Experimental results

Experiment gives Ca10(PO4)6(OH)2 (monoclinic hydroxyapatite) a unit cell of c = 6.881 Å.
Experiments find that NpC has a unit cell of a = 5 Å.
Experiments find that Li2MgSnSe4 (orthorhombic) has a unit cell of a = 8.402 Å, b = 7.181 Å, c = 6.728 Å.
Experiment gives Lu (P63/mmc, hcp, along c) a unit cell of c = 5.55 Å.
Experiments find that Ga0.25In0.75As0.5P0.5 has a unit cell of a = 5.869 Å.
Experiments find that NaNiO2 (hexagonal, high-temperature form, above 220 C) has a unit cell of a = 2.96 Å, c = 15.77 Å.
Experiment gives FeZn10 (P63mc, powder, delta) a unit cell of a = 12.79 Å, c = 57.23 Å.
Experiments find that Pt(NH3)6Cl4(H2O) (triclinic) has a unit cell of a = 24 Å, b = 15.25 Å, c = 25.61 Å.
Experiments find that NaLiAl4Si2O10(OH)2 (ephesite-2M1, 298 K) has a unit cell of a = 5.11 Å, b = 8.87 Å, c = 19.29 Å.
Experiments find that K2IrF6 (powder, hexagonal) has a unit cell of a = 5.8 Å, c = 4.63 Å.
Experiments find that Th0.961U0.039O2 (powder, 4 wt% UO2, 298 K) has a unit cell of a = 5.589 Å.
Experiments find that Th0.37Na0.63B6 (cubic hexaboride) has a unit cell of a = 4.142 Å.
Experiments find that DyCr3S6 (orthorhombic) has a unit cell of b = 10.95 Å.
Experiments find that Si3N4 (α) has a unit cell of c = 5.615 Å.
Experiments find that ErOs1.1Sn3.6 (cubic, approximate composition) has a unit cell of a = 13.76 Å.
Experiment gives CuAlAsO5 (urusovite) a unit cell of a = 7.314 Å.
Experiment gives Na2SO4(H2O)10 (mirabilite) a unit cell of a = 11.48 Å, b = 10.35 Å, c = 12.82 Å.
Experiments find that Cu0.5Fe2.5O4 (Fd-3m, polycrystal, spinel, quenched from 1150 °C, 298 K) has a unit cell of a = 8.424 Å.
Experiments find that CsCr2F6 (orthorhombic pyrochlore) has a unit cell of a = 7.243 Å, b = 7.416 Å, c = 10.486 Å.
Experiments find that AgBiS2 (Fm-3m, powder, rock-salt type, high-temperature modification, formed by heating matildite to 204-239 C) has a unit cell of a = 5.64 Å.
Experiments find that Co3B (orthorhombic) has a unit cell of a = 4.41 Å, b = 5.23 Å, c = 6.63 Å.
Experiment gives NdOs4B4 (P42/n, NdCo4B4 type) a unit cell of a = 7.559 Å, c = 4.003 Å.
Experiments find that DyCrO3 (orthorhombic, Pbnm setting) has a unit cell of a = 5.263 Å, b = 5.52 Å, c = 7.552 Å.
Experiment gives Mn3Zn0.99N (Pm-3m, polycrystal, antiperovskite, paramagnetic cubic phase, 295 K) a unit cell of a = 3.901 Å.